| compound | melting point [K], experimental |
|---|---|
| Ar (solid) | 83.75 |
| CrCl2 (orthorhombic) | 1088 |
| AlSb | 1330 |
| SF6 (I) | 222.5 |
| PbCl2 (β) | 773 |
| HfC0.88 | 4200 |
| Th(ClO4)4(H2O)4 (orthorhombic) | 475 |
| SnTe (Fm-3m, cubic) | 1079 |